Reported measurements

Measurements on C (Fd-3m, diamond) yield a refractive index of 2.42.
Measurements on NaAlSi3O8 (albite, natural, Ab99.5 An0.5, least principal value) yield a refractive index of 1.5283.
Measurements on LiAlSiO4 (at 589 nm, uniaxial form, along c) yield a refractive index of 1.5195.
By experiment, one obtains for ZnSe (at 10000 nm, approximate; source says most values are at 10 um) a refractive index of 2.4.
By experiment, one obtains for NH4HCO3 (at 589 nm, middle principal value, 298 K) a refractive index of 1.536.
Measurements on ZnO (at 1058 nm, hexagonal, in the basal plane) yield a refractive index of 1.939.
By experiment, one obtains for Al2O3 (sapphire, doped with 0.1 wt% Ti) a refractive index of 1.76.
By experiment, one obtains for Rb (at 640.9 nm) a refractive index of 0.14.
Measurements on SiO2 (amorphous, film, electron-beam-assisted CVD, 450 °C substrate) yield a refractive index of 1.468.
By experiment, one obtains for SiO2 (at 589 nm, low cristobalite, along c) a refractive index of 1.484.
By experiment, one obtains for SiO2 (amorphous, film, thermal oxide grown at 900 C on Si(111)) a refractive index of 1.47.
Measurements on BaCe(CO3)2F (at 589 nm, huanghoite, natural mineral, mixed rare earths, along c) yield a refractive index of 1.588.
By experiment, one obtains for Al (film, at 1500 nm, unannealed film, 89% dense, 295 K) a refractive index of 1.14.
Measurements on KAl3Si3O10(OH)2 (at 589.3 nm, muscovite, typical value, varies between samples, greatest principal value) yield a refractive index of 1.5977.
Measurements on Co3(AsO4)2(H2O)8 (at 589 nm, erythrite) yield a refractive index of 1.66.
By experiment, one obtains for LiNbO3 (at 633 nm, trigonal, along c) a refractive index of 2.2082.
Measurements on TiO2 (I41/amd, at 589 nm, anatase, natural mineral, value varies, in the basal plane) yield a refractive index of 2.561.
Measurements on BaCuSi4O10 (P4/ncc, at 589 nm, effenbergerite, in the basal plane) yield a refractive index of 1.633.
By experiment, one obtains for GaSe (at 3391.3 nm, in the basal plane) a refractive index of 2.81.
Measurements on GaSb (at 10000 nm) yield a refractive index of 3.84.
Measurements on LiNbO3 (at 579 nm, doped with 5 mol% MgO, Li/Nb = 0.97, along c) yield a refractive index of 2.2062.